formula	Curie temperature (lab-measured) [K]
LaMnSi (P4/nmm, PbFCl type, approximate value)	295
(Y3Fe5O12)0.3(Ca3Fe2Si3O12)0.7 (ferrimagnetic garnet, listed as Néel temperature)	233
UCu2P2 (P-3m1, CaAl2Si2 type)	217
EuB6 (upper of two ferromagnetic transitions)	15
MnP (Pnma, MnP type, ferromagnetic above 47 K, helical below)	291
Gd (α)	293.4
TmTiO3 (Pnma)	58
Er (ferro- or ferrimagnetic to antiferromagnetic transition on heating)	20